Reported measurements

compound, source, formation enthalpy [kcal/mol]
Er(OH)3 (298 K), measured, -327
Na2S(H2O)5 (298 K), measured, -453
BeSO4(H2O)2 (298 K), measured, -436
"Na4CaSi3O9 (crystalline, not glass, 298 K)", measured, -1140
Fe4N (298 K), measured, -2.5
Ba(H2AsO4)2(H2O)2 (298 K), measured, -697
K2SO4, measured, -344
Ag2O (298 K), measured, -7
"CrN (Fm-3m, NaCl type, 298 K)", measured, -28
Sb2Te3 (298 K), measured, -14
GdCl3 (298 K), measured, -241
NaVO3 (298 K), measured, -274
Si2Te3 (298 K), measured, -19
"B2O3 (crystalline, 298 K)", measured, -303
Na2B8O13 (298 K), measured, -1410
CaCN2 (298 K), measured, -84
W2N (298 K), measured, -17
"NH4Cl (solid, 298 K)", measured, -75
CuCl2 (298 K), measured, -52
"PbS (Fm-3m, NaCl type, 298 K)", measured, -24
Ca5(SiO4)2(CO3) (spurrite), measured, -1410
Na3VO4 (298 K), measured, -420
CaSO4 (298.15 K), measured, -343
"CaSiO3 (β (wollastonite), 298 K)", measured, -379